Laboratory data

Task: give the experimental result for K2TaF7.
Answer: melting point 720 °C